K (residual resistivity subtracted, 200 K) | measured | resistivity 4.3 μΩ cm
Mo2C (polycrystal, cph (L'_3), 300 K) | measured | resistivity 133 μΩ cm
Pd (conductivity, 373 K) | measured | resistivity 13.8 μΩ cm
VC0.83 (porous sample, corrected for porosity, 298 K) | measured | resistivity 29.65 μΩ cm
Ti0.99N0.01 (1 at.% N added) | measured | resistivity 56 μΩ cm
Au0.9816Pd0.0184 (400 K) | measured | resistivity 3.73 μΩ cm
Pu (polycrystal, α, residual resistivity subtracted, 150 K) | measured | resistivity 153 μΩ cm
Au0.558Pd0.442 (polycrystal, 273 K) | measured | resistivity 18.23 μΩ cm
Cu0.8785Au0.1215 (350 K) | measured | resistivity 7.64 μΩ cm
Mo (electrical conductivity, 293 K) | measured | resistivity 5 μΩ cm
Mg (273.2 K) | measured | resistivity 4.05 μΩ cm
Pt (bulk metal, 293 K) | measured | resistivity 10 μΩ cm